Experimental results

NpO2 (Fm-3m, fluorite) was studied experimentally, and its density equals 11.1 g/cm³. As measured, SrZr0.955Ti0.045O3 (theoretical X-ray density) is found to have a density of 5.45 g/cm³.